Experimental results

- Pb4SiO6 (ceramic, approximate value, 298 K): static permittivity (measured) 23
- BiB3O6 (C2, α, component eps11, constant stress, 298 K): static permittivity (measured) 12
- LiNbO3 (trigonal 3m, 36° Y cut, clamped (constant strain), along 36° rotated Y): static permittivity (measured) 39
- Be3Al2Si6O18 (beryl, along c): static permittivity (measured) 6.076